AuTeI is a semiconductor. Its band gap is approximately 0.9 eV. The band gap of AuTl is 0 eV, as it is metallic.